Q: What thermal conductivity has been measured for C (Fd-3m, diamond, type IIa, 273.2 K)?
A: 26.2 W/(cm K).

Q: What thermal conductivity has been measured for Sn (β (white tin), 298 K)?
A: 0.6 W/(cm K).

Q: What thermal conductivity has been measured for Co (300 K)?
A: 1.04 W/(cm K).

Task: give the experimental result for Ga0.7In0.3Sb (polycrystal, 300 K).
Answer: thermal conductivity 0.054 W/(cm K)

Q: What thermal conductivity has been measured for Lu (polycrystal, provisional value, 273.2 K)?
A: 0.167 W/(cm K).

Task: give the experimental result for Si (400 K).
Answer: thermal conductivity 1.05 W/(cm K)

Task: give the experimental result for U (Cmcm, polycrystal, alpha, randomly oriented grains, 873 K).
Answer: thermal conductivity 0.4 W/(cm K)

Task: give the experimental result for Nb (700 K).
Answer: thermal conductivity 0.598 W/(cm K)

Task: give the experimental result for C (graphite, pyrolytic, perpendicular to layer planes, along c, 298.2 K).
Answer: thermal conductivity 0.0573 W/(cm K)

Task: give the experimental result for Zr (100 K).
Answer: thermal conductivity 0.332 W/(cm K)

Q: What thermal conductivity has been measured for C (P63/mmc, graphite, highest reported value, along a, 300 K)?
A: 30 W/(cm K).

Task: give the experimental result for GaN.
Answer: thermal conductivity 2.4 W/(cm K)

Task: give the experimental result for BeO (ceramic, 3-7% porosity, 2073 K).
Answer: thermal conductivity 0.15 W/(cm K)

Q: What thermal conductivity has been measured for C (Fd-3m, diamond, maximum of conductivity versus temperature, 65 K)?
A: 175 W/(cm K).

Q: What thermal conductivity has been measured for Ge (doped, conductivity 1000 S/cm, 298 K)?
A: 0.636 W/(cm K).

Q: What thermal conductivity has been measured for Al?
A: 2.358 W/(cm K).